Values from experiment

BaAl2YbSi2O2N5 (hexagonal) by measurement -> unit cell a = 6.1 Å, c = 9.923 Å
YbMnO3 (orthorhombic, prepared at high pressure) by measurement -> unit cell a = 5.22 Å, b = 5.81 Å, c = 7.3 Å
Na2CO3 (powder, γ, 503 K) by measurement -> unit cell a = 8.942 Å, b = 5.251 Å, c = 6.12 Å
W2N (fcc) by measurement -> unit cell a = 4.128 Å
NiAsS (pyrite-like) by measurement -> unit cell a = 5.7 Å
NiBe (Pm-3m, CsCl type (B2)) by measurement -> unit cell a = 2.608 Å
K1.54Mg0.77Ti7.23O16 (I4/m, hollandite, 133 K) by measurement -> unit cell a = 10.138 Å, c = 2.969 Å
Tl2Ba2Ca3Cu4O12 (I4/mmm, Tl2234) by measurement -> unit cell a = 3.852 Å, c = 42 Å
V2O5 (orthorhombic) by measurement -> unit cell b = 3.559 Å, c = 4.371 Å
CuGeO3 (296 K) by measurement -> unit cell a = 4.801 Å, b = 8.473 Å, c = 2.942 Å
TlTe (I4/mcm, W5Si3 derivative) by measurement -> unit cell a = 12.95 Å, c = 6.18 Å
MnGa6S10 (orthorhombically distorted wurtzite superstructure, wurtzite-type subcell, not full supercell) by measurement -> unit cell a = 3.77 Å, b = 6.43 Å, c = 6.12 Å
CaMn(CO3)2 (kutnohorite) by measurement -> unit cell a = 4.85 Å, c = 16.34 Å
GdFeAsO0.75F0.25 (P4/nmm, ZrCuSiAs type) by measurement -> unit cell a = 3.915 Å, c = 8.457 Å
Ba3BP3O12 (orthorhombic) by measurement -> unit cell a = 7.086 Å
KPd4Si4 (I4/mcm, tetragonal) by measurement -> unit cell a = 8.374 Å, c = 4.577 Å
VNi (P42/mnm, sigma (D8b), approximate composition) by measurement -> unit cell a = 8.97 Å, c = 4.64 Å
Ni2P (P-62m, Ni2P type, annealed at 880 C, multiphase sample) by measurement -> unit cell c = 3.393 Å
FeAsSe (arsenopyrite type, 298 K) by measurement -> unit cell b = 5.871 Å
Mg0.75Mn0.25Fe2O4 (Fd-3m, spinel) by measurement -> unit cell a = 8.424 Å
K2HgSnSe4 (tetragonal) by measurement -> unit cell a = 8.053 Å, c = 6.95 Å
OsF6 (cubic, above the -0.4 C transition) by measurement -> unit cell a = 6.23 Å
C3N4 (film, β) by measurement -> unit cell a = 6.28 Å, c = 2.37 Å
TiO2 (brookite, 298 K) by measurement -> unit cell a = 9.174 Å, b = 5.456 Å, c = 5.138 Å
NiAs2 (pararammelsbergite, 298 K) by measurement -> unit cell a = 5.77 Å
CaPtP by measurement -> unit cell a = 4.344 Å, b = 8.311 Å, c = 6.519 Å
Mo2.06S3 (monoclinic, sub-cell; true cell has all axes doubled, 298 K) by measurement -> unit cell a = 6.092 Å, b = 3.208 Å, c = 8.633 Å
Si (powder, NIST standard value) by measurement -> unit cell a = 5.431 Å
NpBi (Fm-3m, NaCl type (B1)) by measurement -> unit cell a = 6.373 Å
Cs2Mo6S6 (P63/m) by measurement -> unit cell a = 9.269 Å
PbFe0.5Ta0.5O3 (Pm-3m, cubic perovskite) by measurement -> unit cell a = 4.01 Å
Co2B (I4/mcm, C16 type) by measurement -> unit cell a = 5.016 Å, c = 4.221 Å